Reported measurements

Researchers measured Nb (polycrystal, 298 K) and found that its linear thermal expansion coefficient is 7.38 10⁻⁶/K.
Researchers measured Cu (polycrystal, annealed, commercial purity conductor) and found that its linear thermal expansion coefficient is 16.6 10⁻⁶/K.
When LiAlSiO4 (β-eucryptite, listed at 1200 °C, unclear if mean from room temperature) is measured, the linear thermal expansion coefficient is -9 10⁻⁶/K.
Researchers measured Al2TiO5 (mean linear, 298 to 1273 K) and found that its linear thermal expansion coefficient is -1.9 10⁻⁶/K.
When C (graphite, pyrolytic graphite, along c, 298 K) is measured, the linear thermal expansion coefficient is 32 10⁻⁶/K.
Researchers measured PtS2 (P-3m1, powder, Cd(OH)2 type, along a, 293 to 835 K) and found that its linear thermal expansion coefficient is 2.3 10⁻⁶/K.
Researchers measured Nb (polycrystal, bcc, reactor grade, unalloyed) and found that its linear thermal expansion coefficient is 7.31 10⁻⁶/K.
When NaCl (approximate value, 373 K) is measured, the linear thermal expansion coefficient is 40 10⁻⁶/K.
Researchers measured NbSi2 (273 to 1473 K) and found that its linear thermal expansion coefficient is 11.7 10⁻⁶/K.
Researchers measured Cu (polycrystal, commercial M4 grade, 293 K) and found that its linear thermal expansion coefficient is 17.3 10⁻⁶/K.
Researchers measured RbI (4 K) and found that its linear thermal expansion coefficient is -0.014 10⁻⁶/K.
Researchers measured SiC (ceramic, α, hot-pressed with 2 wt% BeO) and found that its linear thermal expansion coefficient is 3.7 10⁻⁶/K.
Researchers measured Al2O3 (ceramic, 99% alumina substrate, 298 to 673 K) and found that its linear thermal expansion coefficient is 6.5 10⁻⁶/K.
When Y (α, along a, 298 K) is measured, the linear thermal expansion coefficient is 6 10⁻⁶/K.
When La0.6Ca0.4Fe0.8Ni0.2O3 (mean above room temperature) is measured, the linear thermal expansion coefficient is 11 10⁻⁶/K.
Researchers measured Pd (293 to 1273 K) and found that its linear thermal expansion coefficient is 13.6 10⁻⁶/K.
When TaB2 is measured, the linear thermal expansion coefficient is 5.5 10⁻⁶/K.
When Cd (in the basal plane, 4 K) is measured, the linear thermal expansion coefficient is 0.004 10⁻⁶/K.
Researchers measured Al6Si2O13 (ceramic, mullite, along c, 1573 to 1873 K) and found that its linear thermal expansion coefficient is 5.9 10⁻⁶/K.
When YBa2Cu3O7 (approximate, along c, 100 K) is measured, the linear thermal expansion coefficient is 10 10⁻⁶/K.
When W (83 to 273 K) is measured, the linear thermal expansion coefficient is 3.842 10⁻⁶/K.
Researchers measured CaO (mean value up to 1200 C) and found that its linear thermal expansion coefficient is 13 10⁻⁶/K.
Researchers measured Si3N4 (ceramic, bearing-grade sintered ceramic with grain-boundary phase) and found that its linear thermal expansion coefficient is 3.2 10⁻⁶/K.
Researchers measured ThN (cubic, 291 to 1050 K) and found that its linear thermal expansion coefficient is 7.38 10⁻⁶/K.
When Mo (298 K) is measured, the linear thermal expansion coefficient is 5.4 10⁻⁶/K.
When Rh (273 to 373 K) is measured, the linear thermal expansion coefficient is 8 10⁻⁶/K.
When MnCO3 (R-3c, calcite type, along c, 298 K) is measured, the linear thermal expansion coefficient is 21.76 10⁻⁶/K.
When W2C (273 to 1473 K) is measured, the linear thermal expansion coefficient is 3.84 10⁻⁶/K.
Researchers measured Y2W3O12 (along c, 473 to 1173 K) and found that its linear thermal expansion coefficient is -6.2 10⁻⁶/K.
When ZrO2 (monoclinic baddeleyite) is measured, the linear thermal expansion coefficient is 6.5 10⁻⁶/K.
When SiC (ceramic, hot-pressed, over 98% dense, 298 to 1273 K) is measured, the linear thermal expansion coefficient is 4.5 10⁻⁶/K.
When NaI (Fm-3m, NaCl type) is measured, the linear thermal expansion coefficient is 48 10⁻⁶/K.